Values from experiment

composition	linear thermal expansion coefficient (measured) [10⁻⁶/K]
TiC (polycrystal, approximate mean value, 298 to 1273 K)	7.2
NdBaCo2O5 (P4/mmm, ceramic, includes chemical expansion from oxygen loss, in air, between room temperature and 900 C, oxygen content nominal)	23
SiC (ceramic, circuit-board substrate)	3.7
ZrB2 (ceramic, pressureless sintered, bulk density 5.60 g/cm3)	6.1